Laboratory data

formula & method & Debye temperature [K] \\
\hline
CoSi (calculated from measured elastic constants, elastic) & experiment & 625 \\
Pb (approximate rounded value, literature scatter up to 20%) & experiment & 90 \\